Measured properties

CsCrF4 (P-62m, polycrystal, fit above 250 K) by measurement -> Curie-Weiss temperature -145 K
MnS (α) by measurement -> Curie-Weiss temperature -465 K
Er (in the basal plane) by measurement -> Curie-Weiss temperature 32.5 K
Sc3In by measurement -> Curie-Weiss temperature 16 K
GdBa2Cu3O7 (orthorhombic 1-2-3) by measurement -> Curie-Weiss temperature -12.7 K
EuBr2 (90 to 292 K) by measurement -> Curie-Weiss temperature 0 K
NpAl3 (Pm-3m, AuCu3 type) by measurement -> Curie-Weiss temperature 62 K
Tm2O3 (powder) by measurement -> Curie-Weiss temperature -25 K
NpCo2 (Fd-3m, MgCu2 type) by measurement -> Curie-Weiss temperature -160 K
Tb (P63/mmc, hcp) by measurement -> Curie-Weiss temperature 236 K
DyRh2Ge2 by measurement -> Curie-Weiss temperature 32 K
NdMn12 by measurement -> Curie-Weiss temperature -196 K
RbCuAl(PO4)2 (P21/c, high-temperature Curie-Weiss fit) by measurement -> Curie-Weiss temperature 15 K
PrNi1.95Al0.05 by measurement -> Curie-Weiss temperature 0 K
TmFeSi3 by measurement -> Curie-Weiss temperature 74 K
ReCl3 by measurement -> Curie-Weiss temperature -985 K
Au0.988Co0.012 by measurement -> Curie-Weiss temperature -197 K
MnSO4(NH4)2SO4(H2O)6 (Curie-Weiss fit to paramagnetic susceptibility) by measurement -> Curie-Weiss temperature -0 K
Tm (P63/mmc, hcp, paramagnetic Curie point) by measurement -> Curie-Weiss temperature 10 K
Co0.84Ni0.16Al (Curie-Weiss fit with temperature-independent term) by measurement -> Curie-Weiss temperature -79 K
UBi (Fm-3m, NaCl type) by measurement -> Curie-Weiss temperature 115 K
CoAl2O4 (Fd-3m, spinel, 4% inversion) by measurement -> Curie-Weiss temperature -89 K
GdCrB4 (Pbam, fit above 77 K) by measurement -> Curie-Weiss temperature 20 K
Gd by measurement -> Curie-Weiss temperature 302.5 K